composition	Néel temperature (measured) [K]
Fe0.3Co0.7Si (P213, B20, helimagnetic ordering temperature)	7
RbFeCl3(H2O)2	12
Ce3PtIn11 (upper of two successive magnetic transitions)	2.2
GdNi2Si2	15
NH4Fe2F6	19
DyVO3 (distorted perovskite, V sublattice, onset of weak ferromagnetism)	112
Ba2CoReO6 (B-site ordered perovskite)	40
TbFeO3 (Fe sublattice ordering)	651
LuNiO3 (perovskite)	130
MnS	160
YCrO3 (Pnma)	140
Ce0.8La0.2Sb (approximate, broad specific heat peak, para to FP phase transition)	3.9